Experimental results

## Pu0.2Zr0.8 (εβ, intrinsic diffusion in a concentration gradient, for Zr, 1023 to 1173 K)
Experimental results
diffusion prefactor D0: 0.8 cm²/s

## GaAs (film, value at n = ni; D scales as (n/ni)^2, n-type, for Si)
Experimental results
diffusion prefactor D0: 60.1 cm²/s

## SnO2 (for Sn)
Experimental results
diffusion prefactor D0: 1e+07 cm²/s

## PbSe (slow diffusion flux, for Na)
Experimental results
diffusion prefactor D0: 15 cm²/s

## CsF (Fm-3m, NaCl structure, for Cs, 753 to 913 K)
Experimental results
diffusion prefactor D0: 3.1 cm²/s

## C (graphite, for U, in the basal plane)
Experimental results
diffusion prefactor D0: 6760 cm²/s

## SiC (P63mc, 6H, probably substitutional diffusion, for Be, 2223 to 2523 K)
Experimental results
diffusion prefactor D0: 32 cm²/s

## Si (for Ge)
Experimental results
diffusion prefactor D0: 1535 cm²/s

## Au (fcc, self-diffusion, for Au)
Experimental results
diffusion prefactor D0: 0.04 cm²/s

## Cu2O (for Cu)
Experimental results
diffusion prefactor D0: 0.043 cm²/s

## Al2O3 (for Al)
Experimental results
diffusion prefactor D0: 0.072 cm²/s

## Ta (for H, 273 to 433 K)
Experimental results
diffusion prefactor D0: 0.00061 cm²/s

## Si (interstitial diffusion, for Au)
Experimental results
diffusion prefactor D0: 0.000244 cm²/s

## Si3N4 (β, grain-boundary contribution not separated, for N, 1473 to 1683 K)
Experimental results
diffusion prefactor D0: 6800000 cm²/s

## Au (for Ni, 973 to 1323 K)
Experimental results
diffusion prefactor D0: 0.25 cm²/s

## Fe (Im-3m, α, for Cr)
Experimental results
diffusion prefactor D0: 1.48 cm²/s

## U0.39Zr0.61 (polycrystal, for Zr, 1173 to 1338 K)
Experimental results
diffusion prefactor D0: 0.00039 cm²/s

## Ti (for C, 1223 to 1923 K)
Experimental results
diffusion prefactor D0: 0.00318 cm²/s

## Pb (Fm-3m, fcc, for Pb, 447 to 595 K)
Experimental results
diffusion prefactor D0: 0.28 cm²/s

## Th (Fm-3m, polycrystal, α, for U, 973 to 1153 K)
Experimental results
diffusion prefactor D0: 2210 cm²/s

## GaAs (with Q = 2.64 eV, for Au)
Experimental results
diffusion prefactor D0: 29 cm²/s

## Ta (for Fe, 1203 to 1513 K)
Experimental results
diffusion prefactor D0: 0.505 cm²/s

## Fe0.96Ti0.04 (polycrystal, for Fe, 1273 to 1673 K)
Experimental results
diffusion prefactor D0: 0.27 cm²/s

## Co65Cr9Ni26 (polycrystal, for Co, 1373 to 1623 K)
Experimental results
diffusion prefactor D0: 6.3 cm²/s